Values from experiment

| composition | elastic constant C13 [GPa], experimental |
|---|---|
| Al2O3 (R-3c, sapphire, synthetic, 293 K) | 110.9 |
| Zr (P63/mmc, α, 298 K) | 65.3 |
| Ti (P63/mmc, hcp, 4 K) | 68 |
| Ba2NaNb5O15 (orthorhombic, constant electric field) | 50 |
| Lu (P63/mmc, hcp, adiabatic, 300 K) | 28 |
| Be (hcp) | 14 |
| SiO2 (quartz, constant electric field) | 11.91 |
| Sb (trigonal, 295 K) | 29.2 |
| TeO2 (P41212, paratellurite) | 21.8 |
| GeO2 (P42/mnm, rutile structure, 298 K) | 187.4 |
| Mg (hexagonal, adiabatic, 298 K) | 20.8 |
| CdS (hexagonal) | 46.2 |
| K0.47Na0.53NbO3 (constant field, poled along pseudocubic [001]) | 46 |
| Mg (hexagonal, adiabatic, 298 K) | 21.4 |
| Mg (P63/mmc, hcp) | 21.7 |
| LiCsSO4 (Pcmn axis setting, 298 K) | 13.6 |
| Ti0.44Al0.56 (Al-rich TiAl) | 74 |
| Zr (hexagonal, 298 K) | 67 |
| TiO2 (tetragonal 4/mmm) | 149 |
| Hf (α, adiabatic, 298 K) | 66.1 |
| K0.8Na0.2NbO3 (constant field, [001]c-poled multidomain crystal, effective 4mm symmetry, 298 K) | 62 |
| In (tetragonal) | 40.51 |
| LiTaO3 | 79 |
| LiTaO3 (trigonal, 293 K) | 80 |
| Hf (73 K) | 65.8 |
| BaTiO3 (tetragonal, constant electric field) | 123 |
| NaNH4SeO4(H2O)2 (orthorhombic, 293 K) | 11.1 |
| Li2B4O7 | 30 |
| FeSiO3 (ferrosilite, orthorhombic pyroxene, 298 K) | 72 |
| TiO2 (P42/mnm, rutile, adiabatic, 298 K) | 149.6 |
| NH4H2AsO4 | 16.5 |
| Ru (P63/mmc, hcp, 573 K) | 168.5 |